Experimental results

composition & method & thermal conductivity [W/(m K)] \\
\hline
Cu0.86Zn0.14 & experiment & 134 \\
Hf (α, 673 K) & experiment & 20.7 \\
W (2000 K) & experiment & 98 \\
TiN (Fm-3m, rocksalt) & experiment & 24 \\
Ni (293.15 K) & experiment & 92.5 \\
SiC (ceramic, approximate value) & experiment & 93 \\
BeO (packaging material, density 2.90 g/cm3) & experiment & 250 \\
Au (approximate value, 294 K) & experiment & 294 \\
Mg1.8Fe0.2SiO4 (olivine, lattice (phonon) part, 1673 K) & experiment & 2.18 \\
Mg2Si (500 K) & experiment & 4.6 \\
Al2O3 (amorphous, film, approximate, 10-100 nm sputtered film, through-thickness, 298 K) & experiment & 1 \\
KGd(WO4)2 (monoclinic, along c) & experiment & 3.4 \\
Al (298 K) & experiment & 217.7 \\
Bi0.5Sb1.5Te3 (polycrystal, lattice part, p-type nanostructured bulk, bipolar part also subtracted, 473 K) & experiment & 0.35 \\
TiB2 (polycrystal, sintered, 0.58 wt% oxygen impurity, 298 K) & experiment & 90 \\
Yb0.18Sc1.82O3 (ceramic, 88 K) & experiment & 7 \\